Experimental results

formula, source, density [g/cm³]
CaB2O4(H2O)2 (uralborite), experimental, 2.6
"CaS (Fm-3m, oldhamite, at STP)", experimental, 2.6
"BaCdGeS4 (orthorhombic, X-ray density)", experimental, 4.1
Cr3Si (cubic), experimental, 6.5
TiSi, experimental, 4.2
"Ca4Si2O6(CO3)(OH)2 (fukalite, measured specific gravity)", experimental, 2.8
"AgSbS2 (miargyrite, specific gravity of mineral)", experimental, 5.2
"NaAlSi2O6 (jadeite, natural jade)", experimental, 3.3